[experimental] PbMoO4 (at 671 nm, wulfenite, in the basal plane): refractive index = 2.4
[experimental] BaAl2Si3O10(H2O)4 (at 589 nm, edingtonite, least principal value): refractive index = 1.5405
[experimental] CdTe (F-43m, zincblende): refractive index = 2.67
[experimental] Au (film, at 600 nm, vacuum-deposited thin film): refractive index = 0.2
[experimental] Y3Al5O12 (n_infinity, electronic long-wavelength limit): refractive index = 1.815
[experimental] ZrSi2 (film, at 590.4 nm, polycrystalline film): refractive index = 3.55
[experimental] BN (hexagonal): refractive index = 1.8
[experimental] Ca2Al4Si12O32(H2O)8 (Pc, at 589 nm, yugawaralite, greatest principal value): refractive index = 1.504